Experimental results

Experiments find that CuGa0.8In0.2S2 (C exciton series (not the lowest gap), low temperature) has an exciton binding energy of 45.2 meV.
Experiment gives GaN (film, A/B free exciton) an exciton binding energy of 26.4 meV.